Laboratory data

Researchers measured NaNbO3 (ferroelectric phase below -200 C, approximate, along b) and found that its spontaneous polarisation is 12 μC/cm².
When K0.95Li0.05Ta0.22Nb0.78O3 (poled crystal, along [001], 298 K) is measured, the spontaneous polarisation is 8 μC/cm².
When NaNbO3 is measured, the spontaneous polarisation is 12 μC/cm².
When Ba2NaNb5O15 (orthorhombic tungsten bronze, approximate value, along c) is measured, the spontaneous polarisation is 40 μC/cm².
When BiFeO3 (film, remanent, epitaxial on (001) SrTiO3, pseudocubic indices, along [001]) is measured, the spontaneous polarisation is 55 μC/cm².
Researchers measured LiTaO3 (approximate value, along c, 298 K) and found that its spontaneous polarisation is 50 μC/cm².
Researchers measured Ni3V2O8 (orthorhombic, magnetically induced, below ferroelectric transition) and found that its spontaneous polarisation is 0.01 μC/cm².
Researchers measured BiFeO3 (film, perovskite, approximate, pseudo-cubic axes, along [111]) and found that its spontaneous polarisation is 90 μC/cm².